Reported measurements

In the laboratory, Ni0.76Al0.24 (Pm-3m, L1_2, smoothed values, 800 K) shows a Seebeck coefficient of -0.4 μV/K.

According to lab measurements, GdB6 (Pm-3m, CaB6 type) has a Seebeck coefficient of 0.1 μV/K.

In the laboratory, Cr2B shows a Seebeck coefficient of -3.6 μV/K.

According to lab measurements, Pd (600 K) has a Seebeck coefficient of -19.06 μV/K.

According to lab measurements, TiSi has a Seebeck coefficient of 2.4 μV/K.

In the laboratory, Ta (1000 K) shows a Seebeck coefficient of 1.6 μV/K.

In the laboratory, YbPd2Si2 (I4/mmm, ThCr2Si2 type, approximate value, 298 K) shows a Seebeck coefficient of -18 μV/K.

In the laboratory, Au (1273 K) shows a Seebeck coefficient of 4 μV/K.

In the laboratory, Y (1500 K) shows a Seebeck coefficient of 6.6 μV/K.

According to lab measurements, Sr8Al6Ga10Si30 (4.6e+21 carriers per cm³, type I clathrate, n-type, 298 K) has a Seebeck coefficient of -10 μV/K.

In the laboratory, TiGe2 shows a Seebeck coefficient of -4.2 μV/K.

According to lab measurements, GaAs (5.9e+17 carriers per cm³, n-type) has a Seebeck coefficient of -244 μV/K.